[lab-measured] GaSb (cubic, 298 K): elastic constant C12 = 40.4 GPa
[lab-measured] In (I4/mmm, tetragonal, In type): elastic constant C12 = 40 GPa
[lab-measured] Li2B4O7: elastic constant C12 = 3.57 GPa
[lab-measured] Gd3Ga5O12 (garnet, 298 K): elastic constant C12 = 114 GPa